Experimental results

Sb2O3 (powder, orthorhombic, given as e2qQ, for Sb, 78 K) by measurement -> quadrupole splitting 17 mm/s
USn3 (Pm-3m, Cu3Au type, unirradiated, for Sn, 78 K) by measurement -> quadrupole splitting 1.4 mm/s
Fe0.958C0.042 (bct martensite, Fe first-nearest neighbour to C, for Fe, 298 K) by measurement -> quadrupole splitting 0.13 mm/s
Fe3(PO4)2(OH)2(H2O)6 (ferrostrunzite, Fe3+, Fe(1) site, for Fe, 50 K) by measurement -> quadrupole splitting 0.85 mm/s
FeOOH (lepidocrocite (γ), for Fe, 294 K) by measurement -> quadrupole splitting 0.53 mm/s
LiFePO4 (Pnma, powder, olivine, Fe2+ doublet, 1 mol % In-doped, carbon-coated, for Fe, 298 K) by measurement -> quadrupole splitting 3 mm/s
Fe16N2 (α'', Fe site, 1st neighbour of N, for Fe, 293 K) by measurement -> quadrupole splitting 0.17 mm/s
AuTm (for Au, 4.2 K) by measurement -> quadrupole splitting 4.4 mm/s